Laboratory data

Measurements on Yb1.2Mo6S8 (R-3, Chevrel phase) yield a superconducting temperature of 9.1 K. By experiment, one obtains for PtSi (Pnma, B31) a superconducting temperature of 0.88 K. Measurements on Pb yield a superconducting temperature of 7 K. Measurements on MgB2 (film, highest of films grown by in-situ molecular beam epitaxy) yield a superconducting temperature of 36 K. Measurements on Tl0.7Bi0.1Pb0.3Sr2Ca0.9Cu2O7 (P4/mmm, 1212, as-grown, 10 Oe field parallel to c) yield a superconducting temperature of 85 K. By experiment, one obtains for Tc a superconducting temperature of 7.7 K. Measurements on Tl0.5Pb0.5Sr2CaCu2O7 (onset) yield a superconducting temperature of 90 K. Measurements on B4Ru4Sc (LuRu4B4 type) yield a superconducting temperature of 7.2 K.